Reported measurements

## C (diamond)
Measured results
density: 3.536 g/cm³

## CaAl2Si3O10(H2O)3 (Cc, scolecite, calculated from X-ray cell)
Measured results
density: 2.274 g/cm³

## ZrSiO4 (tetragonal)
Measured results
density: 4.68 g/cm³

## Fe3C (cementite)
Measured results
density: 7.67 g/cm³

## K2S5O6(H2O)1.5
Measured results
density: 2.112 g/cm³

## Cu2Sn4S9 (cubic, calculated from X-ray cell)
Measured results
density: 5.1 g/cm³

## CaHPO4 (298 K)
Measured results
density: 2.92 g/cm³

## W (bcc)
Measured results
density: 19.35 g/cm³

## ReSi (P213, FeSi type (B20))
Measured results
density: 13.4 g/cm³

## CaS (Fm-3m, oldhamite, given as specific gravity, natural mineral)
Measured results
density: 2.59 g/cm³

## TlI (Pm-3m, cubic, calculated from unit cell)
Measured results
density: 7.45 g/cm³

## FeS (298 K)
Measured results
density: 4.8 g/cm³

## Zn2(OH)2SO4 (calculated from X-ray cell)
Measured results
density: 3.925 g/cm³

## ZrC
Measured results
density: 6.75 g/cm³

## NH4SCN (printed as specific gravity)
Measured results
density: 1.3 g/cm³

## Li4Ti5O12
Measured results
density: 3.48 g/cm³

## MnBr2(H2O)2 (C2/m, X-ray density, 298 K)
Measured results
density: 3.102 g/cm³

## K2Mn3(AsO4)3 (C2/c, directly measured density)
Measured results
density: 4.28 g/cm³

## N2 (α (cubic), low temperature)
Measured results
density: 1.0265 g/cm³

## FeS2 (Pa-3, pyrite)
Measured results
density: 5.018 g/cm³

## TiO2 (P42/mnm, rutile)
Measured results
density: 4.248 g/cm³

## Cu2S (β, CaF2 type)
Measured results
density: 5.6 g/cm³

## LiF (doped with Mg and Ti)
Measured results
density: 2.64 g/cm³

## UO2 (solid just below melting point)
Measured results
density: 9.65 g/cm³